composition, source, Schottky barrier for electrons [eV]
"SiC (P63mc, (0001) face, 6H, n-type, extrapolated to image-force-limited ideality factor 1.01, with Pd, 298 K)", measured, 1.24
"ZnO (high vacuum-cleaved surface, with Pt)", measured, 0.75